Reported measurements

compound, source, Curie temperature [K]
HoNi4B, lab-measured, 6.2
Fe86Sn4Zr10 (amorphous), lab-measured, 300
Er3AlFe4O12, lab-measured, 420
"Fe2O3 (γ (maghaemite), ferrimagnetic ordering temperature, approximate)", lab-measured, 856
La1.2Sr1.0Ca0.8Mn2O7, lab-measured, 71
"Pr0.5Sr0.5MnO3 (tetragonal perovskite, ball milled 12 h, annealed at 1400 C)", lab-measured, 240
La2NiMnO6 (quenched from 1000 C), lab-measured, 285
"Ni (99.999% pure, mean of four runs)", lab-measured, 624